composition & method & density [g/cm³] \\
\hline
B2O3 (amorphous, commercial glass, from specific gravity) & experiment & 1.84 \\
TiBe2 & experiment & 3.262 \\
CaO (theoretical density) & experiment & 3.32 \\
GdN (theoretical density, cubic) & experiment & 9.1 \\